Researchers measured MnTiO3 (reported as congruent) and found that its melting point is 1420 °C.

When Bi2S3 is measured, the melting point is 775 °C.

Researchers measured NiTe2 (hexagonal) and found that its melting point is 705 °C.

When KFeCl3 is measured, the melting point is 385 °C.

Researchers measured KNCS and found that its melting point is 173 °C.

When P4O10 is measured, the melting point is 569 °C.

Researchers measured CoB (Pnma, FeB type) and found that its melting point is 1500 °C.

When Al6Si2O13 (mullite, incongruent) is measured, the melting point is 1840 °C.

When SF6 (under 0.227 MPa) is measured, the melting point is -51 °C.

When PdAl (congruent) is measured, the melting point is 1640 °C.

When Mg3(VO4)2 is measured, the melting point is 1240 °C.

When KBr (cubic) is measured, the melting point is 728 °C.

When N2H4 (solid) is measured, the melting point is 2 °C.

When NbC is measured, the melting point is 3800 °C.

When Na7Zr6F31 (congruent) is measured, the melting point is 525 °C.

When Al is measured, the melting point is 658 °C.

When Cu (commercial purity, grade T1) is measured, the melting point is 1080 °C.

When Pb3Te5I8 (incongruent) is measured, the melting point is 385 °C.

Researchers measured SrB2O4 (congruent) and found that its melting point is 1170 °C.

When Pu is measured, the melting point is 640 °C.

When CsHfF5 is measured, the melting point is 530 °C.

Researchers measured LiOH and found that its melting point is 470 °C.

When SiB6 is measured, the melting point is 1900 °C.

When TeI (α (triclinic)) is measured, the melting point is 185 °C.